compound & method & unit cell \\
\hline
Na10Be4Si4O17 (P-43m) & experiment & a = 7.281 Å \\
(NH4)2Se(SO3)2 & experiment & a = 6.74 Å, b = 8.96 Å, c = 14 Å \\
K2Ca(SO4)2(H2O) (syngenite) & experiment & a = 9.777 Å, b = 7.147 Å, c = 6.25 Å \\
Y0.6Si9.2Al2.8O1.1N14.9 (P31c, α'-sialon (α-Si3N4 type)) & experiment & a = 7.83 Å, c = 5.71 Å \\
CeSi2 (I41/amd, ThSi2 type) & experiment & a = 4.156 Å \\
SmS (cubic) & experiment & a = 5.97 Å \\
SrIrO3 (powder, orthorhombic perovskite, 298 K) & experiment & a = 5.601 Å, b = 5.571 Å, c = 7.896 Å \\
KTaO3 (Pm-3m, perovskite) & experiment & a = 3.986 Å \\
Hg3Te2Cl2 (cubic) & experiment & a = 9.326 Å \\
CdYb2Se4 (Fd-3m, spinel) & experiment & a = 11.54 Å \\
Gd2O3 (monoclinic) & experiment & a = 14.09 Å, b = 3.576 Å, c = 8.769 Å \\
YbIr1.1Sn3.6 (tetragonal, approximate composition) & experiment & a = 13.751 Å, c = 9.703 Å \\
Mg4(OH)2(CO3)3(H2O)3 (hydromagnesite, orthorhombic interpretation of monoclinic crystal) & experiment & a = 9.34 Å, b = 9 Å, c = 8.44 Å \\
Cu2Fe2(AsO4)2(OH)4(H2O) (chenevixite) & experiment & a = 15.006 Å, b = 5.189 Å, c = 5.724 Å \\
Hg3S2ClI (monoclinic) & experiment & a = 16.827 Å, b = 9.117 Å, c = 13.165 Å \\
Rh2(SO4)3 (R-3, 153 K) & experiment & a = 8.068 Å, c = 22.048 Å \\